CsCuTeS3
Band gap: 2.15 eV

RuSb2Te
Band gap: 1.2 eV

Pd1.25Te2
Band gap: 0 eV

Hg3Te2I2
Band gap: 1.93 eV

CuGaSe0.75Te1.25
Band gap: 1.44 eV

Hg2TeBr3
Band gap: 2.03 eV